Measured properties

Task: give the experimental result for Cu (polycrystal, commercial-purity copper C12300, 298 K).
Answer: Poisson's ratio 0.33

Q: What Poisson's ratio has been measured for Zn (polycrystal, hexagonal, derived from measured elastic moduli)?
A: 0.27.

Task: give the experimental result for SiO2 (quartz).
Answer: Poisson's ratio 0.064

Task: give the experimental result for ZrO2 (monoclinic).
Answer: Poisson's ratio 0.34

Task: give the experimental result for SiC (ceramic, solid-state-sintered).
Answer: Poisson's ratio 0.17

Q: What Poisson's ratio has been measured for Si (Fd-3m, (100) face, diamond, (100) orientation, 300 K)?
A: 0.28.

Task: give the experimental result for CaF2 (Fm-3m, fluorite, Hill average of single-crystal constants, 298 K).
Answer: Poisson's ratio 0.28

Q: What Poisson's ratio has been measured for CaO (Fm-3m, polycrystal, lime, 98% dense, 298 K)?
A: 0.21.

Q: What Poisson's ratio has been measured for CaO (isotropic average from elastic moduli, 900 K)?
A: 0.22.

Q: What Poisson's ratio has been measured for SiC (ceramic, sintered, then hot isostatically pressed)?
A: 0.16.

Q: What Poisson's ratio has been measured for CeIrIn5 (nu_ac, stress along a, strain along c, derived from measured elastic moduli, along a, 295 K)?
A: 0.32.

Q: What Poisson's ratio has been measured for BiCuSeO?
A: 0.25.